Measured properties

[lab-measured] CdTe (F-43m, zincblende): heat of fusion = 44.4 kJ/mol
[lab-measured] CdCl2: heat of fusion = 30.1 kJ/mol
[lab-measured] GeBr4: heat of fusion = 12.1 kJ/mol
[lab-measured] K: heat of fusion = 2.35 kJ/mol
[lab-measured] KCl (sylvite): heat of fusion = 26.53 kJ/mol
[lab-measured] BeO (P63mc, zincite (wurtzite)): heat of fusion = 71.13 kJ/mol
[lab-measured] Li: heat of fusion = 3.03 kJ/mol
[lab-measured] CdSe: heat of fusion = 43.93 kJ/mol
[lab-measured] ZnBr2: heat of fusion = 16.7 kJ/mol
[lab-measured] B (rhombohedral): heat of fusion = 50 kJ/mol
[lab-measured] SnCl2: heat of fusion = 14.52 kJ/mol
[lab-measured] Al2O3: heat of fusion = 111 kJ/mol
[lab-measured] Li2O: heat of fusion = 35.6 kJ/mol
[lab-measured] MoO3: heat of fusion = 48 kJ/mol
[lab-measured] HgCl2 (orthorhombic): heat of fusion = 19.2 kJ/mol
[lab-measured] K2B4O7: heat of fusion = 104.5 kJ/mol
[lab-measured] O2 (solid): heat of fusion = 0.44 kJ/mol
[lab-measured] Cr: heat of fusion = 20.5 kJ/mol
[lab-measured] P4O6: heat of fusion = 14.07 kJ/mol
[lab-measured] Na2TiO3: heat of fusion = 70.3 kJ/mol
[lab-measured] Sn: heat of fusion = 6.97 kJ/mol
[lab-measured] Ca: heat of fusion = 9.33 kJ/mol
[lab-measured] KBO2 (hexagonal): heat of fusion = 31.4 kJ/mol
[lab-measured] Ce: heat of fusion = 5.48 kJ/mol